Experimental results

- BaMnO3 (P63/mmc, β, hexagonal): unit cell (measured) a = 5.669 Å, c = 9.375 Å
- RbScBP2O8(OH) (triclinic): unit cell (measured) a = 5.33 Å, b = 8.392 Å, c = 8.432 Å
- UO3 (ε, triclinic): unit cell (measured) a = 4.002 Å, b = 3.841 Å, c = 4.165 Å
- Pb4(SO4)(CO3)2(OH)2 (macphersonite): unit cell (measured) a = 9.242 Å, b = 23.05 Å, c = 10.383 Å
- Ca9Ga(PO4)7 (trigonal): unit cell (measured) a = 10.338 Å, c = 37.18 Å
- ZrH1.66 (face-centred cubic): unit cell (measured) a = 4.778 Å
- Fe5C2 (χ, monoclinic): unit cell (measured) a = 11.562 Å, b = 4.573 Å, c = 5.06 Å
- GdAsO4 (I41/amd, zircon): unit cell (measured) a = 7.138 Å, c = 6.353 Å
- Mg28Ge10O48: unit cell (measured) a = 14.512 Å, b = 10.219 Å, c = 5.944 Å
- Rh2O3 (III, orthorhombic Pbca): unit cell (measured) a = 5.148 Å, b = 5.442 Å, c = 14.698 Å
- PbTiO3 (P4mm, macedonite): unit cell (measured) a = 3.898 Å, c = 4.151 Å
- NaBr: unit cell (measured) a = 5.97 Å